{"formula": "CaSO4(H2O)2 (C2/c, gypsum)", "source": "measured", "density [kg/m³]": 2310}
{"formula": "Pb (fcc, solid at the melting point, 600 K)", "source": "measured", "density [kg/m³]": 11000}
{"formula": "CuMnO2 (C2/m, crednerite)", "source": "measured", "density [kg/m³]": 5380}
{"formula": "Cu0.7059Zn0.2941 (as cast, 293 K)", "source": "measured", "density [kg/m³]": 8440}
{"formula": "Mo (1073 K)", "source": "measured", "density [kg/m³]": 10100}
{"formula": "SiO2 (quartz, 300 K)", "source": "measured", "density [kg/m³]": 2660}
{"formula": "ZrO2 (P21/c, monoclinic)", "source": "measured", "density [kg/m³]": 5830}
{"formula": "Fe (99.12% purity, 293 K)", "source": "measured", "density [kg/m³]": 7860}